When GaAs (9.8e+14 carriers per cm³, n-type, total ionized impurities 1.88e15 cm-3, 77 K) is measured, the electron mobility is 6.6 m²/(V s).
When AlAs (298 K) is measured, the electron mobility is 0.03 m²/(V s).
Researchers measured CdSe (P63mc, wurtzite, highest value, Hall, 300 K) and found that its electron mobility is 0.065 m²/(V s).
Researchers measured Ge (Fd-3m, diamond, intrinsic, 77 K) and found that its electron mobility is 3.6 m²/(V s).
When Ge (Fd-3m, diamond, highest reported value, Hall, 300 K) is measured, the electron mobility is 0.38 m²/(V s).
Researchers measured Si (pure, 300 K) and found that its electron mobility is 0.15 m²/(V s).
Researchers measured Si (high purity, 77 K) and found that its electron mobility is 2.1 m²/(V s).
When InAs (F-43m, zincblende, 300 K) is measured, the electron mobility is 3 m²/(V s).
Researchers measured ZnO (film, 9e+18 carriers per cm³, n-type, MBE-grown buffer layer) and found that its electron mobility is 0.026 m²/(V s).
Researchers measured Hg0.8Cd0.2Te (n-type, high-mobility sample, 77 K) and found that its electron mobility is 22 m²/(V s).
When PbTe (highest observed, 300 K) is measured, the electron mobility is 0.17 m²/(V s).
Researchers measured CdTe (highest value, Hall, 300 K) and found that its electron mobility is 0.12 m²/(V s).
Researchers measured PbS (galena, intrinsic, approximate, 300 K) and found that its electron mobility is 0.06 m²/(V s).
When Si (approximate, 298 K) is measured, the electron mobility is 0.14 m²/(V s).
Researchers measured HgTe (F-43m, polycrystal, 7e+16 carriers per cm³, zincblende, Hall, 77 K) and found that its electron mobility is 2.2 m²/(V s).
When C (P63/mmc, 7e+18 carriers per cm³, graphite, majority electrons, in the basal plane, Hall, 300 K) is measured, the electron mobility is 1.1 m²/(V s).